{"formula": "Pd11Sb2As2 (isomertieite)", "source": "experimental", "unit cell": "a = 12.28 Å"}
{"formula": "ThO2 (powder, 298 K)", "source": "experimental", "unit cell": "a = 5.6 Å"}
{"formula": "Cd0.5Th0.5AsO4 (I41/amd, zircon)", "source": "experimental", "unit cell": "a = 7.15 Å, c = 6.42 Å"}
{"formula": "Co64V15Si7Al14 (Fm-3m, powder, L2_1, 298 K)", "source": "experimental", "unit cell": "a = 5.71 Å"}